ZnS (cubic, 298 K) | experimental | electron mobility 0.02 m²/(V s)
InSb (F-43m, zincblende, approximate, 300 K) | experimental | electron mobility 7 m²/(V s)
Si (diamond cubic, intrinsic, 300 K) | experimental | electron mobility 0.135 m²/(V s)
Si (intrinsic, 77 K) | experimental | electron mobility 2.1 m²/(V s)
Si (Fd-3m, diamond, 77 K) | experimental | electron mobility 2.1 m²/(V s)
Ge (lattice mobility, 298 K) | experimental | electron mobility 0.38 m²/(V s)
Si (high-quality, intrinsic, 298 K) | experimental | electron mobility 0.135 m²/(V s)
SiC (P63mc, 4H, doping about 1e17 cm-3, 300 K) | experimental | electron mobility 0.05 m²/(V s)
GaAs (approximate, refined material, 298 K) | experimental | electron mobility 0.8 m²/(V s)
PbSe (highest observed, 77 K) | experimental | electron mobility 1.65 m²/(V s)
InAs (3e+15 carriers per cm³, nearly intrinsic, 300 K) | experimental | electron mobility 2.5 m²/(V s)
InSb (film, n-type, 3 um MOCVD film on GaAs(100), at 0.1 T, Hall, 100 K) | experimental | electron mobility 6.7 m²/(V s)
Bi (along c, 80 K) | experimental | electron mobility 33.3 m²/(V s)
Cd3As2 (1.8e+18 carriers per cm³, Hall, 300 K) | experimental | electron mobility 0.62 m²/(V s)
Pb0.93Sn0.07Se (Fm-3m, NaCl type, 77 K) | experimental | electron mobility 3 m²/(V s)
HgTe | experimental | electron mobility 3.5 m²/(V s)
Si (high-purity n-type, before irradiation, Hall, 77 K) | experimental | electron mobility 2.2 m²/(V s)
Ge (Fd-3m, diamond, intrinsic, 77 K) | experimental | electron mobility 3.6 m²/(V s)
Pb0.8Sn0.2Te (Fm-3m, NaCl type, 77 K) | experimental | electron mobility 3 m²/(V s)
ZnS (P63mc, wurtzite, highest reported value, Hall, 300 K) | experimental | electron mobility 0.02 m²/(V s)
GaAs (1e+15 carriers per cm³, n-type bulk, rounded value, 298 K) | experimental | electron mobility 0.7 m²/(V s)
SiC (1e+17 carriers per cm³, 4H, doping level about 1e17 cm-3, 300 K) | experimental | electron mobility 0.05 m²/(V s)
InSb (film, 2e+16 carriers per cm³, n-type, 5 um MBE layer on GaAs(100), Hall, 300 K) | experimental | electron mobility 4.1 m²/(V s)
SiC (hexagonal) | experimental | electron mobility 0.04 m²/(V s)